When TiO2 (I41/amd, powder, anatase, doped with 0.3% V, diffuse reflectance) is measured, the optical gap is 3.0 eV.

Researchers measured Bi2Mo2O9 (powder, direct, microspheres of primary nanoparticles, diffuse reflectance Tauc plot) and found that its optical gap is 2.7 eV.

When ZnO (film, 60 nm thick SILAR film, optical transmission spectra) is measured, the optical gap is 3.4 eV.

Researchers measured Ge30Se70 (amorphous) and found that its optical gap is 1.8 eV.

Researchers measured ZnTe (F-43m, zincblende, direct, 300 K) and found that its optical gap is 2.2 eV.

When Tl2Mn2O7 (Fd-3m, pyrochlore, approximate, from onset of optical conductivity, reflectivity Kramers-Kronig analysis, 295 K) is measured, the optical gap is 1.6 eV.

Researchers measured GeTe (amorphous, film, optical absorption, 298 K) and found that its optical gap is 0.8 eV.

Researchers measured CdO (polycrystal, direct, Burstein-shifted, electron concentration 0.9 to 1.6e20 cm-3, photocurrent quantum yield spectra) and found that its optical gap is 2.3 eV.

When Zn2Mo3O8 (film, direct, polycrystalline PLD film, UV-visible Tauc plot) is measured, the optical gap is 1.9 eV.

When TiO2 (I41/amd, powder, anatase, indirect, sol-gel powder, 29.7 m2/g surface area, diffuse reflectance Tauc plot) is measured, the optical gap is 3.0 eV.

When Ti4O7 (low-temperature phase, approximate, optical absorption onset) is measured, the optical gap is 0.2 eV.

When IrP2 (arsenopyrite, contains 0.24 wt% Sn and 0.006 wt% Cu, optical absorption, 295 K) is measured, the optical gap is 1.1 eV.

Researchers measured CuInS2 (tetragonal, direct) and found that its optical gap is 1.5 eV.

When AgSbSe2 (film, disordered NaCl cubic, approximate value) is measured, the optical gap is 1.0 eV.

Researchers measured Na0.48Bi0.48Ba0.04TiO3 (ceramic, UV-visible) and found that its optical gap is 3.1 eV.

Researchers measured SnO2 (film, tetragonal, direct, undoped nanocrystalline sol-gel film, 11 nm crystallites, annealed at 500 C, Tauc plot) and found that its optical gap is 3.5 eV.